Measured properties

By experiment, one obtains for W (polycrystal, 99.95% purity, 293 K) a linear thermal expansion coefficient of 4.5 10⁻⁶/K.
By experiment, one obtains for LaBa0.5Sr0.5Co2O5 (ceramic, A-site ordered double perovskite, tetragonal, oxygen content 5+delta, includes expansion from oxygen loss, 623 to 1123 K) a linear thermal expansion coefficient of 32 10⁻⁶/K.
By experiment, one obtains for Ru0.42Al0.2Cr0.38 (Pm-3m, polycrystal, B2, 298 to 1523 K) a linear thermal expansion coefficient of 11 10⁻⁶/K.
Measurements on Tm (along c, 1050 K) yield a linear thermal expansion coefficient of 22 10⁻⁶/K.
By experiment, one obtains for SiC (ceramic, pressureless sintered (SSiC), 293 to 1273 K) a linear thermal expansion coefficient of 4.1 10⁻⁶/K.
By experiment, one obtains for (La0.9Sr0.1)2CuO4 (oxygen-deficient, O4-d, 303 to 773 K) a linear thermal expansion coefficient of 14 10⁻⁶/K.
Measurements on GeSe2 (amorphous) yield a linear thermal expansion coefficient of 16 10⁻⁶/K.
By experiment, one obtains for Bi (rhombohedral, in the basal plane, 293 K) a linear thermal expansion coefficient of 12 10⁻⁶/K.
By experiment, one obtains for YAlO3 (orthorhombic, along b) a linear thermal expansion coefficient of 4.3 10⁻⁶/K.
Measurements on Nb yield a linear thermal expansion coefficient of 8.5 10⁻⁶/K.
By experiment, one obtains for (Fe0.97Cr0.03)3C (polycrystal, cementite, mean from 293 K to Curie temperature, along a, 293 K) a linear thermal expansion coefficient of 2 10⁻⁶/K.
Measurements on LaB6 (298 to 973 K) yield a linear thermal expansion coefficient of 7.4 10⁻⁶/K.
Measurements on Sn yield a linear thermal expansion coefficient of 24 10⁻⁶/K.
By experiment, one obtains for Sn (I41/amd, polycrystal, β, average linear expansion, 300 K) a linear thermal expansion coefficient of 24 10⁻⁶/K.
Measurements on GaPO4 (GaPO-34, CHA-type, along c, 260 to 460 K) yield a linear thermal expansion coefficient of -20 10⁻⁶/K.
By experiment, one obtains for MgO (cubic, 293 to 1473 K) a linear thermal expansion coefficient of 14 10⁻⁶/K.
By experiment, one obtains for Al2O3 (ceramic, 99.5% pure, 293 to 473 K) a linear thermal expansion coefficient of 6.7 10⁻⁶/K.
By experiment, one obtains for LiNbO3 (linear term, along c) a linear thermal expansion coefficient of 7.5 10⁻⁶/K.
By experiment, one obtains for MgO (ceramic, 298 to 873 K) a linear thermal expansion coefficient of 14 10⁻⁶/K.
By experiment, one obtains for PtS2 (P-3m1, powder, Cd(OH)2 type, along c, 293 to 523 K) a linear thermal expansion coefficient of 37 10⁻⁶/K.
By experiment, one obtains for KH2AsO4 (along a, 300 to 420 K) a linear thermal expansion coefficient of 25 10⁻⁶/K.
Measurements on Si3N4 (ceramic, hot pressed with MgO additive, contains glass phase) yield a linear thermal expansion coefficient of 3 10⁻⁶/K.
By experiment, one obtains for ZrP2O7 (1273 K) a linear thermal expansion coefficient of 5 10⁻⁶/K.
Measurements on Al2O3 (sapphire, average over crystal directions, 300 K) yield a linear thermal expansion coefficient of 5.4 10⁻⁶/K.